Forbidden gap
- tricadmium diphosphide: 0.55 eV
- cadmium tetraphosphide (CdP4): 1.0 eV